{"formula": "Hg (trigonal, 83 K)", "source": "lab-measured", "elastic constant C11 [GPa]": 36}
{"formula": "Y3Ga5O12 (garnet, 300 K)", "source": "lab-measured", "elastic constant C11 [GPa]": 290.3}